Reported measurements

- Li1.200Mn0.533Ni0.133Co0.133O2 (R-3m, powder, layered alpha-NaFeO2 type, average hexagonal cell, Li2MnO3-type ordering present): unit cell (experimental) a = 2.85 Å, c = 14.23 Å
- Pu2Co (Fe2P type, Co-rich limit): unit cell (experimental) a = 7.76 Å, c = 3.65 Å
- Au3Zn (film, α1-AuZn, tetragonal, high-temperature): unit cell (experimental) a = 4.02 Å, c = 4.09 Å
- Co2Ta (γ, hexagonal): unit cell (experimental) a = 4.72 Å, c = 15.39 Å
- Ca4Mg(UO2)2(CO3)6F2(H2O)17 (albrechtschraufite, triclinic cell): unit cell (experimental) a = 13.56 Å
- CuAl6(PO4)4(OH)8(H2O)4 (turquoise, triclinic): unit cell (experimental) a = 7.42 Å, b = 7.63 Å, c = 9.91 Å
- CaCe(CO3)2F (synchysite-(Ce), trigonal): unit cell (experimental) a = 7.12 Å
- WB (I41/amd): unit cell (experimental) a = 3.12 Å, c = 16.91 Å
- PtO2 (hexagonal): unit cell (experimental) a = 3.08 Å, c = 4.19 Å
- Ti2AlN (H phase, 373 K): unit cell (experimental) a = 2.99 Å, c = 13.61 Å
- Nb2N (hexagonal): unit cell (experimental) c = 4.96 Å
- PtSb (P63/mmc, NiAs type): unit cell (experimental) a = 4.13 Å, c = 5.47 Å
- RbVF4 (α, tetragonal, 298 K): unit cell (experimental) c = 6.32 Å
- O (Pm-3n, γ, solid oxygen, below -218.79 C): unit cell (experimental) a = 6.83 Å
- Nb1.09S2 (R-3m): unit cell (experimental) a = 3.33 Å, c = 17.87 Å
- Pb5OH(PO4)3 (H5_7 type): unit cell (experimental) a = 9.9 Å
- PbCO3 (aragonite type, axes in printed order, longest first, not the Pnma setting): unit cell (experimental) a = 8.47 Å, b = 6.15 Å, c = 5.17 Å
- CdTiO3 (orthorhombic, Pc21n setting): unit cell (experimental) a = 5.35 Å, b = 7.62 Å, c = 5.42 Å
- NaMg3Al6B3Si6O27(OH)4 (R3m, dravite (tourmaline), 298 K): unit cell (experimental) a = 15.94 Å, c = 7.22 Å
- Hf (Im-3m, β (bcc), 2073 K): unit cell (experimental) a = 3.62 Å
- Be3.51Au: unit cell (experimental) a = 6.24 Å
- Ca2.89Mg0.11(PO4)2 (R3c, β): unit cell (experimental) a = 10.4 Å, c = 37.32 Å
- LaMnO3 (orthorhombic perovskite, 0.02% Mn4+, Pnma setting): unit cell (experimental) a = 5.72 Å, b = 7.7 Å, c = 5.54 Å
- Hf(HPO4)2(H2O) (powder, α): unit cell (experimental) a = 9.01 Å, b = 5.26 Å, c = 15.48 Å
- Ti0.240Co0.242Ga0.518 (298 K): unit cell (experimental) a = 11.89 Å
- KLaSiS4 (monoclinic): unit cell (experimental) c = 8.69 Å
- AuGa (B31): unit cell (experimental) a = 6.26 Å, c = 6.4 Å
- La0.9Sr0.1Ga0.9Mg0.1O3 (orthorhombic): unit cell (experimental) a = 5.53 Å, b = 5.5 Å, c = 7.78 Å
- CaSnO3 (perovskite, distorted perovskite, multiple cell, beta 91.5 deg): unit cell (experimental) a = 7.9 Å, b = 7.88 Å, c = 7.9 Å
- RuSi2 (orthorhombic β-FeSi2 type, 300 K): unit cell (experimental) a = 10.05 Å, b = 8.03 Å, c = 8.12 Å
- V0.92Al0.08 (bcc, 298 K): unit cell (experimental) a = 3.04 Å
- SiC (P63mc, 10H): unit cell (experimental) a = 3.07 Å, c = 25.13 Å